Experiment gives Pb2GaF2(SeO3)2Cl (monoclinic) a unit cell of a = 8.33 Å, b = 5.36 Å, c = 10.6 Å. Experiment gives K2BaNi(NO2)6 (J2_1 or related) a unit cell of a = 10.69 Å. Experiment gives Lu3Fe5O12 a unit cell of a = 12.28 Å. Experiments find that LaRhBN (tetragonal) has a unit cell of a = 3.87 Å, c = 7.49 Å. Experiment gives Bi2Sr2CuO6 (Bi2201, pseudotetragonal, approximate) a unit cell of a = 5.4 Å, b = 5.4 Å, c = 24.4 Å. Experiments find that InAs (cubic) has a unit cell of a = 6.06 Å. Experiments find that La2Ca2MnO7 (R-3, powder, trigonal) has a unit cell of a = 5.62 Å, c = 17.32 Å. Experiments find that MnAl2Si2O6(OH)4 (carpholite) has a unit cell of a = 13.86 Å, b = 20.13 Å, c = 5.12 Å.